Laboratory data

[measured] LiF (Fm-3m, NaCl structure, at 1 MHz, 293 K): static permittivity = 8.94
[measured] KH2PO4 (point group -42m, in the basal plane): static permittivity = 42
[measured] Sr4NaLiNb10O30 (tetragonal tungsten bronze, along c): static permittivity = 3000
[measured] Ba1.2Ti0.8O3 (amorphous, film, 250 nm spin-coated film): static permittivity = 15.6
[measured] BaTiO3 (ceramic, 298 K): static permittivity = 1400
[measured] C (diamond, at 500-3000 Hz, 293 K): static permittivity = 5.68
[measured] CdS (along c, 300 K): static permittivity = 8.5
[measured] SiC (6H, at 100 kHz to 1 MHz, in the basal plane, 298 K): static permittivity = 9.66